Reported measurements

Researchers measured SmMn2Si2 (I4/mmm, polycrystal, ThCr2Si2 type, intralayer distance, for Mn-Mn) and found that its bond length is 2.821 Å. When EuCo2P2 (I4/mmm, ThCr2Si2 type, for Eu-Co) is measured, the bond length is 3.4 Å. When Re (P63/mmc, A3 (hcp), shorter of two near-neighbour distances, for Re-Re, 298 K) is measured, the bond length is 2.741 Å. Researchers measured CaBiOF(CO3) (kettnerite, four equal distances, carbonate oxygens excluded, for Bi-O) and found that its bond length is 2.29 Å.